Values from experiment

In the laboratory, P4S3 (Pnma, orthorhombic, mean, for P-P) shows a bond length of 2.235 Å.
According to lab measurements, CuBr (γ, for Cu-Br) has a bond length of 2.464 Å.